Q: What formation enthalpy has been measured for KOH (298 K)?
A: -425.93 kJ/mol.